- GaCl3 (298 K): standard entropy (experimental) 135 J/(mol K)
- NdOCl (298 K): standard entropy (experimental) 95 J/(mol K)
- Ga (orthorhombic, 298 K): standard entropy (experimental) 41 J/(mol K)